{"formula": "Cu3Ge (P63/mmc, D0_18, phase stable above 636 C)", "source": "measured", "unit cell": "a = 4.169 Å, c = 7.499 Å"}
{"formula": "MnB2 (P6/mmm, AlB2 type)", "source": "measured", "unit cell": "a = 3.009 Å, c = 3.039 Å"}
{"formula": "NaNdP4O12", "source": "measured", "unit cell": "a = 12.29 Å, b = 13.14 Å, c = 7.22 Å"}
{"formula": "F (β, cP16, phase stable above 45.6 K)", "source": "measured", "unit cell": "a = 6.67 Å"}